| Compound | Eg (eV) |
|---|---|
| Ge8Sb2Te11 | 0.58 |
| Ga0.2In0.8Sb | 0.23 |